{"formula": "Tm2Co7B3 (P6/mmm, 298 K)", "source": "measured", "unit cell": "c = 12.85 Å"}
{"formula": "MnO2 (α)", "source": "measured", "unit cell": "a = 9.82 Å, c = 2.85 Å"}
{"formula": "CeRu4B4 (I41/acd, LuRu4B4 type)", "source": "measured", "unit cell": "a = 7.47 Å, c = 15.085 Å"}
{"formula": "Mg7Zn3 (approximate, slightly distorted cubic cell)", "source": "measured", "unit cell": "a = 14 Å"}
{"formula": "Ba5Si8O21 (monoclinic)", "source": "measured", "unit cell": "b = 4.695 Å"}
{"formula": "Co (Fm-3m, γ, fcc, high-temperature phase)", "source": "measured", "unit cell": "a = 3.54 Å"}
{"formula": "Hg2.82AsF6 (298 K)", "source": "measured", "unit cell": "c = 12.395 Å"}
{"formula": "Ca2B(OH)4(AsO4) (I-4, cahnite)", "source": "measured", "unit cell": "a = 7.09 Å, c = 6.19 Å"}
{"formula": "Ag42.2In42.6Tm15.2 (1/1 approximant, Tsai-type)", "source": "measured", "unit cell": "a = 15.05 Å"}
{"formula": "Er2Ba4Cu7O15 (247, O15-delta)", "source": "measured", "unit cell": "a = 3.847 Å, b = 3.873 Å, c = 50.44 Å"}
{"formula": "Co(NH3)6SeO4Br (Fm-3m, K2PtCl6 type (J1_1))", "source": "measured", "unit cell": "a = 10.65 Å"}
{"formula": "SiC (6H)", "source": "measured", "unit cell": "a = 3.09 Å, c = 15.12 Å"}
{"formula": "Ba(Fe0.5U0.5)O3 (perovskite, (NH4)3FeF6 type)", "source": "measured", "unit cell": "a = 8.312 Å"}
{"formula": "Sr2P4O12(H2O)6", "source": "measured", "unit cell": "a = 6.644 Å, b = 7.365 Å, c = 8.618 Å"}
{"formula": "V5Si3 (T1, tetragonal)", "source": "measured", "unit cell": "a = 9.428 Å, c = 4.75 Å"}
{"formula": "CaMnO3 (orthorhombic perovskite, orthorhombic cell)", "source": "measured", "unit cell": "b = 7.449 Å"}
{"formula": "Zr (α, hexagonal)", "source": "measured", "unit cell": "a = 3.231 Å, c = 5.146 Å"}
{"formula": "Hg2Cl2 (powder, 533 K)", "source": "measured", "unit cell": "a = 4.498 Å, c = 10.871 Å"}
{"formula": "RbNiFeF6 (Fd-3m, RbNiCrF6 type)", "source": "measured", "unit cell": "a = 10.266 Å"}
{"formula": "Al2O3 (trigonal, 300 K)", "source": "measured", "unit cell": "a = 4.759 Å, c = 12.991 Å"}
{"formula": "ZnGd2S4 (I-43d, Th3P4 type)", "source": "measured", "unit cell": "a = 8.4 Å"}
{"formula": "Eu2(SO4)3 (cubic, pseudocell, from dehydration of octahydrate at 232-300 C)", "source": "measured", "unit cell": "a = 6.63 Å"}
{"formula": "Fe6(OH)12(CO3)(H2O)3 (hexagonal)", "source": "measured", "unit cell": "a = 3.17 Å, c = 22.8 Å"}
{"formula": "(Sr3Sc2O5)Fe2As2 (tetragonal)", "source": "measured", "unit cell": "a = 4.068 Å, c = 26.847 Å"}